Task: give the experimental result for Li0.12Na0.88Ta0.4Nb0.6O3 (ceramic, conventional ceramic, mainly P21ma polymorph).
Answer: Young's modulus 105.8 GPa

Task: give the experimental result for Ti (P63/mmc, polycrystal, alpha, commercially pure grade 2, annealed).
Answer: Young's modulus 102.7 GPa

Task: give the experimental result for SiC (ceramic, α, sintered, density 3.10 g/cm3).
Answer: Young's modulus 410 GPa

Task: give the experimental result for Mn (293 K).
Answer: Young's modulus 196 GPa

Task: give the experimental result for AlN (ceramic, 99.8% pure).
Answer: Young's modulus 310 GPa

Q: What Young's modulus has been measured for Ge?
A: 138 GPa.

Task: give the experimental result for AlN (ceramic, commercial ceramic).
Answer: Young's modulus 330 GPa

Q: What Young's modulus has been measured for MgO (ceramic)?
A: 305 GPa.

Task: give the experimental result for Rh (99% purity, 973 K).
Answer: Young's modulus 315 GPa

Task: give the experimental result for Al2O3 (film, effective modulus E*, sputtered coating on stainless steel, low crystallinity).
Answer: Young's modulus 174.7 GPa

Q: What Young's modulus has been measured for Ir?
A: 514.85 GPa.

Q: What Young's modulus has been measured for Th (Fm-3m, fcc)?
A: 74.5 GPa.

Task: give the experimental result for Al2O3 (polycrystal, >99% pure sol-gel fibre).
Answer: Young's modulus 380 GPa

Task: give the experimental result for Mo (continuous filament).
Answer: Young's modulus 359 GPa

Task: give the experimental result for MoSi2.
Answer: Young's modulus 384 GPa

Q: What Young's modulus has been measured for Ni (Fm-3m, fcc)?
A: 193.2 GPa.